- PrB9O13(OH)4(H2O): unit cell (experimental) a = 9.895 Å, b = 16.753 Å, c = 7.734 Å
- Al4Cu2Yb (I4/mmm, τ4, Al4Mo2Yb type): unit cell (experimental) a = 6.386 Å, c = 4.926 Å